Values from experiment

composition	Young's modulus (measured) [GPa]
Pd77.5Cu6Si16.5 (amorphous, 298 K)	87.4
Co (hcp)	216
Al (polycrystal, 99.5% purity, cold-rolled sheet, 296 K)	70
Ni	206.21